Measured properties

Q: What hole mass has been measured for GaAs (heavy hole, along [001])?
A: 0.34 m_e.

Q: What hole mass has been measured for GaSb (split-off)?
A: 0.14 m_e.